## Pt0.697Ir0.303 (673 K)
Experimental results
Poisson's ratio: 0.354

## W (annealed, 298 K)
Experimental results
Poisson's ratio: 0.28

## Ag (from Voigt-averaged single-crystal constants)
Experimental results
Poisson's ratio: 0.354

## Al2O3 (ceramic, 99.5% alumina)
Experimental results
Poisson's ratio: 0.2

## Si3N4 (ceramic, hot-pressed, with sintering additives)
Experimental results
Poisson's ratio: 0.27

## Al2O3 (approximate value, 298 K)
Experimental results
Poisson's ratio: 0.26

## Si ((100) face)
Experimental results
Poisson's ratio: 0.28

## Al2O3 (R-3c, α, corundum)
Experimental results
Poisson's ratio: 0.254

## Y3Al5O12 (Ia-3d, garnet, Nd-doped laser crystal)
Experimental results
Poisson's ratio: 0.23

## BN (F-43m, zincblende)
Experimental results
Poisson's ratio: 0.11

## SiC (ceramic, dense single-phase, 298 K)
Experimental results
Poisson's ratio: 0.21

## AgBr (isotropic-solid value)
Experimental results
Poisson's ratio: 0.401

## Au
Experimental results
Poisson's ratio: 0.424

## Mg2SiO4 (isotropic aggregate average, 1300 K)
Experimental results
Poisson's ratio: 0.249

## CaAl2Si2O8 (anorthite, average over crystal directions, 298 K)
Experimental results
Poisson's ratio: 0.29

## W (polycrystal, 293 K)
Experimental results
Poisson's ratio: 0.28

## CaF2 (polycrystal, cubic, 293 K)
Experimental results
Poisson's ratio: 0.29

## NaI (Fm-3m, rock salt, Hill average of single-crystal constants, 300 K)
Experimental results
Poisson's ratio: 0.261

## CsNiCl3 (from measured elastic constants, load in basal plane, transverse strain along c, in the basal plane)
Experimental results
Poisson's ratio: 0.11

## GaAs ((001) face, {001} surface, derived from anisotropic elastic constants)
Experimental results
Poisson's ratio: 0.312

## SiC (ceramic, armour-grade tile, density 3.155 g/cm3)
Experimental results
Poisson's ratio: 0.2

## InAs (along [100])
Experimental results
Poisson's ratio: 0.352

## KCl (rocksalt)
Experimental results
Poisson's ratio: 0.29

## Au (fcc, tension along [111], derived from measured elastic constants, along [111], 298 K)
Experimental results
Poisson's ratio: 0.39

## AgCl (Fm-3m)
Experimental results
Poisson's ratio: 0.41

## H2O (ice, 257 K)
Experimental results
Poisson's ratio: 0.32

## CaMg(CO3)2 (R-3, dolomite)
Experimental results
Poisson's ratio: 0.3

## SiO2 (amorphous, film, thermal wet-grown oxide)
Experimental results
Poisson's ratio: 0.17

## Bi
Experimental results
Poisson's ratio: 0.33

## C (amorphous, film, diamond-like carbon)
Experimental results
Poisson's ratio: 0.17

## Os (293 K)
Experimental results
Poisson's ratio: 0.24

## Al2O3 (ceramic)
Experimental results
Poisson's ratio: 0.261